Experimental results

composition, source, density [g/cm³]
Ta2B, measured, 15.16
"Mn7Zn4(AsO4)2(SiO4)2(OH)8 (Cmce, kolicite, measured specific gravity)", measured, 4.17
MgAl2(PO4)2(OH)2 (lazulite), measured, 3.1
"Al2SiO5 (sillimanite, specific gravity)", measured, 3.2
"Pd2As (palladoarsenide, monoclinic)", measured, 10.13
EuTe (Fm-3m), measured, 6.461
Ni3Sn4 (298 K), measured, 8.65
P (red), measured, 2.32